{"formula": "Fe (α (bcc), to ε (hcp), at liquid-helium temperatures, approximate)", "source": "measured", "transition pressure [GPa]": 14}
{"formula": "H2S (molecular solid, molecular dissociation)", "source": "measured", "transition pressure [GPa]": 44}